compound	unit cell (lab-measured)
Ba4Mn4Fe2(Si2O7)2(SO4)2O2(OH)2 (zinkgruvanite, triclinic)	a = 5.398 Å, b = 7.024 Å, c = 14.811 Å
KReF6 (tetragonal, KNbF6 type)	a = 5.044 Å, c = 10.09 Å